Measured properties

formula & method & unit cell \\
\hline
Mn0.375Pt0.625O2 (powder, orthorhombic CaCl2 type) & experiment & a = 4.402 Å, b = 4.571 Å, c = 3.047 Å \\